Experimental results

[lab-measured] EuBa2Cu3O7 (approximate): superconducting temperature = 90 K
[lab-measured] FeSe0.5Te0.5 (P4/nmm, tetragonal PbO type, approximate, maximum of Te-doped series): superconducting temperature = 15 K
[lab-measured] Tl2Ba2Ca2Cu3O10 (tetragonal 2223): superconducting temperature = 125 K
[lab-measured] Ta (wire sample): superconducting temperature = 4.495 K
[lab-measured] YBaSrCu3O7 (approximate maximum value): superconducting temperature = 84 K
[lab-measured] Bi1.8Pb0.2Sr2CuO6 (2201, oxygen content unspecified (Oy)): superconducting temperature = 10 K
[lab-measured] CsCa2Fe4As4F2 (I4/mmm, 12442 type, maximum Tc): superconducting temperature = 28 K
[lab-measured] La3S4 (I-43d, γ, Th3P4 type, stoichiometric composition): superconducting temperature = 8.25 K